{"formula": "OsSbS (arsenopyrite type, 298 K)", "source": "lab-measured", "unit cell": "b = 6.15 Å"}
{"formula": "Pt (fcc, 293 K)", "source": "lab-measured", "unit cell": "a = 3.93 Å"}
{"formula": "EuEr2S4 (CaFe2O4 type)", "source": "lab-measured", "unit cell": "b = 14.17 Å"}
{"formula": "NdB4 (tetragonal)", "source": "lab-measured", "unit cell": "a = 7.22 Å, c = 4.1 Å"}